Experimental results

LaBO3 (aragonite) | measured | unit cell a = 5.104 Å, b = 8.252 Å, c = 5.872 Å
Gd1.5Y1.5Al2Ga3O12 (Ia-3d, powder, garnet, doped with about 0.2 wt.% Ce, calcined at 850 °C) | measured | unit cell a = 12.232 Å
Gd2SiO4Te (orthorhombic, 153 K) | measured | unit cell a = 6.17 Å, b = 7.058 Å, c = 11.058 Å
Ta0.28B0.72 (P6/mmm, AlB2 type, high-boron composition of TaB2 phase) | measured | unit cell a = 3.06 Å
Ag6HgGeSe6 (γ, orthorhombic) | measured | unit cell a = 7.707 Å, b = 7.707 Å, c = 10.898 Å
Mo5Si3 (I4/mcm, W5Si3 type) | measured | unit cell a = 9.648 Å, c = 4.91 Å
Pd3Pb2 (P63/mmc, B8) | measured | unit cell a = 4.47 Å, c = 5.71 Å
ReCl4 (monoclinic, Re2Cl9 pairs in chains) | measured | unit cell a = 6.366 Å, b = 6.282 Å, c = 12.165 Å
Dy7C2I12 (R-3, 293 K) | measured | unit cell a = 15.233 Å, c = 10.649 Å
MgAl0.1Mn1.9O4 (powder, tetragonal spinel) | measured | unit cell c = 9.18 Å
MgSiO3 (enstatite) | measured | unit cell a = 18.23 Å, b = 8.84 Å, c = 5.19 Å
Ba0.5Sr0.5CO3 (powder, δ (monoclinic, metastable)) | measured | unit cell a = 6.811 Å, b = 5.178 Å, c = 4.386 Å
UP2O7 (K6_1 type) | measured | unit cell a = 8.61 Å
RbCoO2 (powder, orthorhombic) | measured | unit cell a = 5.66 Å, b = 11.35 Å, c = 16.35 Å
CsUF7 (tetragonal, 513 to 523 K) | measured | unit cell a = 5.48 Å, c = 5.33 Å
Ce0.8Gd0.2Sc3(BO3)4 (P321, trigonal, huntite-derived superstructure, nominal composition) | measured | unit cell a = 9.781 Å, c = 7.948 Å
SrCeO3 (distorted perovskite, pseudocubic cell, structure distorted) | measured | unit cell a = 4.27 Å
EuSm2S4 (I-43d, Th3P4 type) | measured | unit cell a = 8.545 Å
UO2 (fcc, below 31 K) | measured | unit cell a = 5.462 Å
BaTiO3 (tetragonal) | measured | unit cell a = 3.98 Å, c = 4.018 Å
UIrGa (P-62m, Fe2P type, along c) | measured | unit cell c = 3.944 Å
Mn4Dy6Si6O24(OH)2 (apatite, hydrothermally synthesized) | measured | unit cell a = 9.33 Å, c = 6.68 Å
Ni2SnZr (Fm-3m, powder, MnCu2Al type (Heusler)) | measured | unit cell a = 6.27 Å
Tl2CdNi(NO2)6 (J2_1 or related) | measured | unit cell a = 10.39 Å
CoSi2 (Fm-3m, fluorite type) | measured | unit cell a = 5.376 Å
NiSO4(H2O)7 (NiSO4.7H2O type) | measured | unit cell a = 11.8 Å, b = 12 Å, c = 6.8 Å
Mg1.6Fe0.8Ti0.6O4 (Fd-3m, polycrystal, spinel, quenched from 1200 C) | measured | unit cell a = 8.415 Å
PrO2 (Fm-3m, fluorite) | measured | unit cell a = 5.36 Å
Li8IrO6 (R-3, Li8SnO6 type) | measured | unit cell a = 5.415 Å, c = 15.058 Å
TlCl (Pm-3m, CsCl type, 298 K) | measured | unit cell a = 3.84 Å
Cs2MnF4 (tetragonal, high-temperature form) | measured | unit cell a = 4.31 Å, c = 14.63 Å
Cu2BaSnSeS3 | measured | unit cell a = 6.429 Å, c = 16.002 Å